Values from experiment

PbTe (for Pb, 583 to 1093 K) by measurement -> activation energy of diffusion 1.51 eV
Li (Im-3m, bcc, for Li, 333 to 443 K) by measurement -> activation energy of diffusion 0.53 eV
InSb (average D typical of high concentration, for Cd) by measurement -> activation energy of diffusion 1.2 eV
Co (dilute solution, for Fe, 1138 to 1678 K) by measurement -> activation energy of diffusion 2.63 eV
Ge (average of literature values, concentration-independent analysis, for As) by measurement -> activation energy of diffusion 2.5 eV
Ag (substitutional impurity, for Au) by measurement -> activation energy of diffusion 2 eV
Nb (bcc, above 0 C, small H concentration, for H) by measurement -> activation energy of diffusion 0.106 eV
SiO2 (for O, 1123 to 1523 K) by measurement -> activation energy of diffusion 1.26 eV
BeO (lattice diffusion, for O) by measurement -> activation energy of diffusion 2.9435 eV
Ge (for Ga, 827 to 1189 K) by measurement -> activation energy of diffusion 3.31 eV
Si (intrinsic diffusion, for As) by measurement -> activation energy of diffusion 3.99 eV
GaAs (for Li, 523 to 773 K) by measurement -> activation energy of diffusion 0.98 eV
KBr (for Cu, 543 to 673 K) by measurement -> activation energy of diffusion 0.88 eV
Ta (bulk self-diffusion, for Ta) by measurement -> activation energy of diffusion 4.29 eV
Na2S (Fm-3m, antifluorite, for S) by measurement -> activation energy of diffusion 1.17 eV
Fe (bcc, mean of literature values, for Fe) by measurement -> activation energy of diffusion 2.7 eV
UO2 (for Xe, 1338 to 1573 K) by measurement -> activation energy of diffusion 4.78 eV
Al2O3 (for Al) by measurement -> activation energy of diffusion 4.9435 eV
LiF (for Li, 923 to 1073 K) by measurement -> activation energy of diffusion 1.9 eV
ZnTe (self-diffusion, Zn pressure 0.10 atm, for Zn, 1033 to 1133 K) by measurement -> activation energy of diffusion 2.04 eV
Si (for Si, 1500 K) by measurement -> activation energy of diffusion 5.1 eV
Al (approximate value, for Al) by measurement -> activation energy of diffusion 1.4 eV
Ni (0-4 at.% Mn, for Mn, 1373 to 1573 K) by measurement -> activation energy of diffusion 3 eV
Cu (for Cu) by measurement -> activation energy of diffusion 2.07 eV
Fe (fcc, interstitial diffusion, for N) by measurement -> activation energy of diffusion 1.5025 eV
Si (mean of several published measurements, for Bi) by measurement -> activation energy of diffusion 3.66 eV
Si (intrinsic, for Si, 1383 to 1573 K) by measurement -> activation energy of diffusion 5.13 eV
ZnO (for Zn, 1273 to 1523 K) by measurement -> activation energy of diffusion 1.9 eV
Si (in dry O2 ambient, oxidizing, for P, 1373 to 1573 K) by measurement -> activation energy of diffusion 3.67 eV
KCl (for Pb, 550 to 740 K) by measurement -> activation energy of diffusion 1.1058 eV
Pd (fcc, approximate value, for H) by measurement -> activation energy of diffusion 0.26 eV
LiTaO3 (Y-cut, vapor source, for Zn, in the basal plane) by measurement -> activation energy of diffusion 1.69 eV